Gap
- UIr2: 0 eV
- Ir4Si10Y5: 0 eV